CrF3 by measurement -> melting point 1407 °C
VC by measurement -> melting point 2684 °C
UCu5 (incongruent, peritectic decomposition) by measurement -> melting point 1052 °C
GeCl4 by measurement -> melting point -52 °C
Ba(N3)2 (unirradiated control sample) by measurement -> melting point 201.5 °C
Re by measurement -> melting point 3180 °C
TlZnSO4Cl by measurement -> melting point 440 °C
H2SO4(H2O) by measurement -> melting point 8 °C